| compound | diffusion prefactor D0 [cm²/s], experimental |
|---|---|
| Fe (Im-3m, α (bcc), for Fe) | 2 |
| Mg (P63/mmc, hcp, second of two lattice directions, for Mg) | 1.5 |
| GaAs (for Zn, 1173 to 1373 K) | 3e-07 |
| ZnCr2O4 (Fd-3m, spinel, for Cr) | 8.5 |
| Ni0.567Co0.433 (for Ni, 1436 to 1683 K) | 0.69 |
| Ti (polycrystal, beta, high-energy term of two-exponential fit, for Cr, 1223 to 1873 K) | 4.9 |
| K0.94Na0.06AlSi3O8 (orthoclase, for Sr) | 1e-07 |
| Bi2Te3 (for Cd, along c) | 100 |